{"formula": "Ca2Al2Si3O10(OH)2 (prehnite, mean over octahedral Al-O, for Al-O)", "source": "lab-measured", "bond length [Å]": 1.923}
{"formula": "La0.85Sr0.15FeO3 (Fe-O1 bond, for Fe-O)", "source": "lab-measured", "bond length [Å]": 1.9825}
{"formula": "Fe4N (γ', face-centre Fe to N, for Fe-N)", "source": "lab-measured", "bond length [Å]": 1.9}
{"formula": "Mg (P63/mmc, hcp, for Mg-Mg, 293 K)", "source": "lab-measured", "bond length [Å]": 3.196}
{"formula": "HoMo6S8 (for Ho-S)", "source": "lab-measured", "bond length [Å]": 2.678}
{"formula": "Mo4P3 (Mo4P3 type, oP56, shortest Mo-Mo distance, for Mo-Mo)", "source": "lab-measured", "bond length [Å]": 2.84}
{"formula": "Mg2FeH6 (for Fe-H)", "source": "lab-measured", "bond length [Å]": 1.56}
{"formula": "Ba (for Ba-Ba, 298 K)", "source": "lab-measured", "bond length [Å]": 4.347}
{"formula": "TlMnCl3 (Pm-3m, G0, cubic perovskite, for Mn-Cl)", "source": "lab-measured", "bond length [Å]": 2.51}
{"formula": "Pb (for Pb-Pb)", "source": "lab-measured", "bond length [Å]": 3.493}
{"formula": "HgCr2S4 (Fd-3m, spinel, for Hg-S)", "source": "lab-measured", "bond length [Å]": 2.5}
{"formula": "BaSe (Fm-3m, rock-salt, for Ba-Se)", "source": "lab-measured", "bond length [Å]": 3.3}
{"formula": "(NH4)2SbCl5 (shortest bond at Sb site, for Sb-Cl)", "source": "lab-measured", "bond length [Å]": 2.36}
{"formula": "WO2 (distorted rutile, short metal-metal bonded pair, for W-W)", "source": "lab-measured", "bond length [Å]": 2.49}
{"formula": "Sc6I11C2 (P-1, for C-C)", "source": "lab-measured", "bond length [Å]": 1.39}
{"formula": "K2MoOF5(H2O) (halogen trans to O, for Mo-F)", "source": "lab-measured", "bond length [Å]": 2.03}